Measured properties

formula	quadrupole splitting (measured) [mm/s]
AlFeF5(H2O)2 (second of two fitted Fe2+ sites, for Fe, 76 K)	2.6
Al13Fe4 (monoclinic, approximate, larger of two fitted doublets, for Fe)	0.4
Nd3Fe24.5Cr4.5 (Fe site group 4 of 5, for Fe, 4.2 K)	0.05
Y2Fe14B (16k2 site, for Fe, 298 K)	0.06
MnFe2(PO4)2(OH)2(H2O)6 (manganostrunzite, Fe3+, Fe(2) site, for Fe, 298 K)	0.63
Mn1.98Fe0.02Sb (from magnetically split spectrum, depends on spin direction, for Fe, 80 K)	0.1
Fe2O3 (powder, hematite, natural, in sedimentary rock, possibly Al/Ti substituted, for Fe, 78 K)	0.19
CoFeF5(H2O)7 (Fe3+ in FeF5(OH2) octahedra, for Fe, 297 K)	0.59